When Al (at 190.7 nm) is measured, the extinction coefficient is 2.173. Researchers measured Ag (film, at 370 nm, vacuum-deposited thin film) and found that its extinction coefficient is 1.7. Researchers measured Pt (at 5000 nm) and found that its extinction coefficient is 15.7. Researchers measured Au (at 600 nm, 298 K) and found that its extinction coefficient is 2.9854. Researchers measured Be (at 12000 nm, 298 K) and found that its extinction coefficient is 50.1. Researchers measured In (film, at 600 nm, 295 K) and found that its extinction coefficient is 5.02. Researchers measured GaAs (at 206.6 nm, chemically polished) and found that its extinction coefficient is 2.472. When Cu (at 10000 nm) is measured, the extinction coefficient is 55. When Fe (at 589 nm) is measured, the extinction coefficient is 3.2. Researchers measured Ag (at 560 nm, 273 K) and found that its extinction coefficient is 3.45. Researchers measured Zn (at 507.1 nm, along c) and found that its extinction coefficient is 3.4013. When Ag (at 584 nm) is measured, the extinction coefficient is 3.32.